composition, source, formation enthalpy [kcal/mol]
Bi2O3 (291 K), measured, -137.1
"TiO2 (P42/mnm, rutile, 298 K)", measured, -225